Researchers measured YNi4.5Al0.5 (polycrystal, calorimetric) and found that its Debye temperature is 451 K. Researchers measured CrCl3 (from specific heat at T near half the Debye temperature, calorimetric) and found that its Debye temperature is 100 K.